Measured properties

Ag (298 K) | experimental | heat capacity 25.8 J/(mol K)
Eu (mean over 0-100 C, 273 to 373 K) | experimental | heat capacity 25.8 J/(mol K)
Sn (polycrystal, 99.98 wt% Sn, chill-cast) | experimental | heat capacity 26.4 J/(mol K)
CuSO4(H2O) (298 K) | experimental | heat capacity 134 J/(mol K)
SiO (amorphous, film, 300 K) | experimental | heat capacity 37.84 J/(mol K)
B (mean over 0-100 C, 273 to 373 K) | experimental | heat capacity 11.4 J/(mol K)
TiO2 (293 K) | experimental | heat capacity 60.6 J/(mol K)
Mo (293 K) | experimental | heat capacity 23.3 J/(mol K)
CaC2 (C11, 298 K) | experimental | heat capacity 62.34 J/(mol K)
Cu (thermocouple wire, >99.5% Cu, 293 K) | experimental | heat capacity 24.1 J/(mol K)
Nb2O5 (crystalline, heated to 1050 C beforehand, 300 K) | experimental | heat capacity 136 J/(mol K)
Na (273 K) | experimental | heat capacity 27.22 J/(mol K)
KAlSi3O8 (orthoclase) | experimental | heat capacity 196 J/(mol K)
CdMg (298 K) | experimental | heat capacity 51.6 J/(mol K)
Mg3Si4O10(OH)2 (talc, 332 K) | experimental | heat capacity 330 J/(mol K)
Na2O (298 K) | experimental | heat capacity 69.1 J/(mol K)
Pb (approximate value, 293 K) | experimental | heat capacity 26.5 J/(mol K)
PuH3 | experimental | heat capacity 43.2 J/(mol K)
AgCl (cubic) | experimental | heat capacity 50.8 J/(mol K)
MgO (cubic) | experimental | heat capacity 37.22 J/(mol K)
K2SnBr6 (298 K) | experimental | heat capacity 246 J/(mol K)
Er (hexagonal, 298 K) | experimental | heat capacity 28.1 J/(mol K)
Be (300 K) | experimental | heat capacity 16.83 J/(mol K)
Ge (298 K) | experimental | heat capacity 24.6 J/(mol K)